Laboratory data

Task: give the experimental result for Ag (standard enthalpy of atomisation from the element's standard state, not 0 K energy).
Answer: cohesive energy 285 kJ/mol

Q: What cohesive energy has been measured for Cs (sublimation enthalpy at 298 K, 298 K)?
A: 76 kJ/mol.

Q: What cohesive energy has been measured for B (standard enthalpy of atomisation, 298 K)?
A: 563 kJ/mol.

Task: give the experimental result for Sr (enthalpy of atomisation at 25 C, 298 K).
Answer: cohesive energy 163 kJ/mol

Task: give the experimental result for Pu (enthalpy of vaporization at 298 K, 298 K).
Answer: cohesive energy 342 kJ/mol

Q: What cohesive energy has been measured for As (enthalpy of atomization of the standard state, 298 K)?
A: 287 kJ/mol.

Q: What cohesive energy has been measured for Cu (atomization enthalpy at 0 K, 0 K)?
A: 336 kJ/mol.

Task: give the experimental result for Ba (enthalpy of atomisation at 298 K, 298 K).
Answer: cohesive energy 176 kJ/mol

Q: What cohesive energy has been measured for Th (enthalpy of atomization from standard state, 298 K)?
A: 575 kJ/mol.

Q: What cohesive energy has been measured for Ca (enthalpy of atomisation at 25 C, 298 K)?
A: 178 kJ/mol.

Task: give the experimental result for S (enthalpy of atomisation at 298 K, not 0 K, 298 K).
Answer: cohesive energy 277 kJ/mol

Task: give the experimental result for Li (heat of sublimation at 25 C, 298 K).
Answer: cohesive energy 162 kJ/mol

Task: give the experimental result for CaSe.
Answer: cohesive energy 776 kJ/mol

Q: What cohesive energy has been measured for Te (enthalpy of atomisation at 298 K, not 0 K, 298 K)?
A: 197 kJ/mol.